## B(OH)3 (at 589 nm, least principal value)
Experimental results
refractive index: 1.337